{"formula": "In2O3 (film, O 1s; in thin mixed surface film on InP, for O)", "source": "experimental", "core-level binding energy [eV]": 531}
{"formula": "Cu (3s1/2, for Cu)", "source": "experimental", "core-level binding energy [eV]": 122.2}
{"formula": "BaZrO3 (1s, C1s at 285.0 eV, for O)", "source": "experimental", "core-level binding energy [eV]": 529.5}
{"formula": "SiO2 (amorphous, film, 2p, component for 180 deg Si-O-Si angle, film on Si, for Si)", "source": "experimental", "core-level binding energy [eV]": 102.55}
{"formula": "GeTe2 (3d, for Ge)", "source": "experimental", "core-level binding energy [eV]": 30}
{"formula": "GaN (film, (0001) face, N 1s, C 1s at 284.8 eV, p-type Mg-doped, cleaned in H2SO4:H2O2:water, for N)", "source": "experimental", "core-level binding energy [eV]": 397.6}
{"formula": "Au (4f7/2 (N7), for Au)", "source": "experimental", "core-level binding energy [eV]": 83.7}
{"formula": "Ru (2p1/2, for Ru)", "source": "experimental", "core-level binding energy [eV]": 2967}
{"formula": "Tb (4d, unresolved, for Tb)", "source": "experimental", "core-level binding energy [eV]": 148}
{"formula": "K3Mn(CN)6 (3s, for Mn)", "source": "experimental", "core-level binding energy [eV]": 85}
{"formula": "MgF2 (1s, for Mg)", "source": "experimental", "core-level binding energy [eV]": 1305}
{"formula": "SrF2 (Fm-3m, fluorite, 1s, charging and energy reference uncertain, for F)", "source": "experimental", "core-level binding energy [eV]": 693.5}
{"formula": "CaCO3 (3s, C1s at 285.0 eV, for Ca)", "source": "experimental", "core-level binding energy [eV]": 43.8}
{"formula": "Er (4p1/2, for Er)", "source": "experimental", "core-level binding energy [eV]": 366}
{"formula": "ZrO2 (3d5/2, for Zr)", "source": "experimental", "core-level binding energy [eV]": 182.2}
{"formula": "CsBr (3d5/2, for Cs)", "source": "experimental", "core-level binding energy [eV]": 724}
{"formula": "SiC ((0001) face, 6H, C 1s, one of two fitted components (bulk and near-surface carbon, not assigned), for C)", "source": "experimental", "core-level binding energy [eV]": 283.55}
{"formula": "Pd (N2,3 (4p), for Pd)", "source": "experimental", "core-level binding energy [eV]": 51}
{"formula": "Pd (3s, for Pd)", "source": "experimental", "core-level binding energy [eV]": 673}
{"formula": "LiMn2O4 (2p1/2, for Mn)", "source": "experimental", "core-level binding energy [eV]": 654}
{"formula": "NiO (1s, C 1s set at 284.9 eV, for O)", "source": "experimental", "core-level binding energy [eV]": 530}
{"formula": "InP ((111) face, 2p, air-exposed surface, 85° take-off angle, for P)", "source": "experimental", "core-level binding energy [eV]": 129}
{"formula": "Ho (4d5/2, for Ho)", "source": "experimental", "core-level binding energy [eV]": 160}
{"formula": "SnF2 (3d3/2, C 1s read at 285.7 eV, for Sn)", "source": "experimental", "core-level binding energy [eV]": 495.5}
{"formula": "Ca(IO3)2 (2p3/2, for Ca)", "source": "experimental", "core-level binding energy [eV]": 349.7}
{"formula": "Ga2O3 (film, β, 1s, for O)", "source": "experimental", "core-level binding energy [eV]": 531.4}
{"formula": "PbZrO3 (film, O 1s, lower-energy component of two, film not fully crystallised, for O)", "source": "experimental", "core-level binding energy [eV]": 529.6}
{"formula": "MoS2 (2p, referenced to adventitious C 1s 285.0 eV, for S)", "source": "experimental", "core-level binding energy [eV]": 162.6}
{"formula": "Cu2O (2p, for Cu)", "source": "experimental", "core-level binding energy [eV]": 932.4}
{"formula": "Na (2p1/2, relative to Fermi level, for Na)", "source": "experimental", "core-level binding energy [eV]": 30.7}
{"formula": "Re (3p3/2, for Re)", "source": "experimental", "core-level binding energy [eV]": 2367}
{"formula": "Cd (4d3/2, relative to top of filled bands, for Cd)", "source": "experimental", "core-level binding energy [eV]": 11.58}